Experimental results

As measured, Zn (along a, 273 to 373 K) is found to have a linear thermal expansion coefficient of 15 10⁻⁶/K.
As measured, EuS (Fm-3m, NaCl structure, 298 K) is found to have a linear thermal expansion coefficient of 14.3 10⁻⁶/K.
As measured, As2S3 (amorphous) is found to have a linear thermal expansion coefficient of 20 10⁻⁶/K.
As measured, NbB2 (hexagonal) is found to have a linear thermal expansion coefficient of 8.64 10⁻⁶/K.